As measured, CdSe (P63mc, wurtzite, spin-orbit parameter, crystal field separate) is found to have a spin-orbit splitting of the valence band of 420 meV.

As measured, GaSb (cubic) is found to have a spin-orbit splitting of the valence band of 770 meV.